According to lab measurements, Mg (P63/mmc, hcp, for Mg-Mg, 293 K) has a bond length of 3.196 Å.
According to lab measurements, Cs3Nb2Cl9 (metal-metal double bond in Nb2X9 dimer, for Nb-Nb) has a bond length of 2.7 Å.
According to lab measurements, InNb3Te4 (Nb3Te4 type, intrachain distance in zigzag chains, for Nb-Nb) has a bond length of 2.97 Å.
According to lab measurements, TeCl4 (short primary bond, Te1 site, for Te-Cl) has a bond length of 2.31 Å.